Experiments find that CuCl (298 K) has a heat capacity of 48.7 J/(mol K). Experiments find that Fe3O4 (magnetite, mean over the range, 273 to 373 K) has a heat capacity of 151 J/(mol K). Experiment gives MnCO3 (298 K) a heat capacity of 82 J/(mol K). Experiments find that CdCl2 (298 K) has a heat capacity of 73.22 J/(mol K). Experiment gives Ag (mean over 32-212 F, 273 to 373 K) a heat capacity of 25.3 J/(mol K). Experiment gives ZnS (wurtzite, 298.15 K) a heat capacity of 45.88 J/(mol K). Experiments find that Co (hcp, 293 K) has a heat capacity of 24.4 J/(mol K). Experiment gives Sb a heat capacity of 25.02 J/(mol K). Experiments find that Mo2S3 has a heat capacity of 109 J/(mol K). Experiments find that Pu2C3 (298 K) has a heat capacity of 114 J/(mol K). Experiment gives SiO2 (P42/mnm, stishovite, 298 K) a heat capacity of 43.23 J/(mol K). Experiment gives MnSO4(H2O)5 (mean over the temperature range, 290 to 319 K) a heat capacity of 326 J/(mol K).